Values from experiment

Q: What Poisson's ratio has been measured for Fe0.995Mo0.005 (minor C, Si, Mn, 0.27% Ni impurities, 298 K)?
A: 0.29.

Q: What Poisson's ratio has been measured for Zr (polycrystal, annealed high-purity rod, 293 K)?
A: 0.34.

Q: What Poisson's ratio has been measured for LiI (Fm-3m, rock salt, Hill average of single-crystal constants, 295 K)?
A: 0.261.

Task: give the experimental result for W (cubic, 298 K).
Answer: Poisson's ratio 0.2799

Q: What Poisson's ratio has been measured for H2O (ice, static)?
A: 0.35.

Task: give the experimental result for Se (amorphous, 298 K).
Answer: Poisson's ratio 0.331

Q: What Poisson's ratio has been measured for SiC (ceramic, typical value, density 2.85 g/cm3, not fully dense)?
A: 0.15.

Q: What Poisson's ratio has been measured for Ti (α, hcp)?
A: 0.36.

Task: give the experimental result for Na (bcc).
Answer: Poisson's ratio 0.342

Task: give the experimental result for Al0.1CrFeCoNi (polycrystal, fcc, as-cast).
Answer: Poisson's ratio 0.3

Task: give the experimental result for Si (298 K).
Answer: Poisson's ratio 0.27

Task: give the experimental result for Ca (polycrystal, 298 K).
Answer: Poisson's ratio 0.3

Task: give the experimental result for Hf (polycrystal average from elastic constants).
Answer: Poisson's ratio 0.28

Q: What Poisson's ratio has been measured for GeO2 (amorphous, vitreous, 77 K)?
A: 0.19.

Task: give the experimental result for V (Im-3m, bcc).
Answer: Poisson's ratio 0.363

Q: What Poisson's ratio has been measured for SiC (sample density 3.128 g/cm3, 298 K)?
A: 0.183.

Q: What Poisson's ratio has been measured for YBa2Cu3O7 (4.2% porosity, nominal oxygen content)?
A: 0.163.

Q: What Poisson's ratio has been measured for V (bcc)?
A: 0.365.

Q: What Poisson's ratio has been measured for CaMg(CO3)2 (trigonal, Hill average from measured single-crystal stiffnesses, 298 K)?
A: 0.292.

Task: give the experimental result for Ta (polycrystal, annealed, commercial purity).
Answer: Poisson's ratio 0.34

Q: What Poisson's ratio has been measured for Y1.82Th0.09O2.91 (ceramic, single-phase Y2O3 + 9 mol% ThO2, under 1% porosity, 673 K)?
A: 0.295.

Task: give the experimental result for SiO2 (amorphous, fused silica, certified reference sample, 298 K).
Answer: Poisson's ratio 0.16

Task: give the experimental result for Be (polycrystal, 298 K).
Answer: Poisson's ratio 0.033

Q: What Poisson's ratio has been measured for NiF2 (P42/mnm, rutile, Hill average from single-crystal elastic constants, 300 K)?
A: 0.331.